| Material | E_g (eV) |
|---|---|
| Cu2O | 2.1 |
| Cu2SrGeS4 | 2.8 |